Experimental results

Hg(CNO)2 (fulminate) by measurement -> formation enthalpy 64 kcal/mol
RaSO4 (298 K) by measurement -> formation enthalpy -352 kcal/mol
KCNO by measurement -> formation enthalpy -100 kcal/mol
NaNO3 (soda niter) by measurement -> formation enthalpy -112 kcal/mol
Mg(OH)2 by measurement -> formation enthalpy -218 kcal/mol
V5Si3 (298 K) by measurement -> formation enthalpy -94 kcal/mol
K2CO3 (monoclinic) by measurement -> formation enthalpy -274 kcal/mol
NiSO4(H2O)6 (β, monoclinic, 298 K) by measurement -> formation enthalpy -639 kcal/mol
Mn5N2 (ζ, 298 K) by measurement -> formation enthalpy -48 kcal/mol
TeBr4 (298 K) by measurement -> formation enthalpy -49 kcal/mol
NiS (precipitated solid, 291 K) by measurement -> formation enthalpy -20 kcal/mol
Rb2SiO3 (298 K) by measurement -> formation enthalpy -353 kcal/mol
Pd(OH)2 by measurement -> formation enthalpy -88 kcal/mol
BaO2 (tetragonal, 298 K) by measurement -> formation enthalpy -152 kcal/mol
LuOCl (298 K) by measurement -> formation enthalpy -227 kcal/mol
UO3 (ε, 298 K) by measurement -> formation enthalpy -291 kcal/mol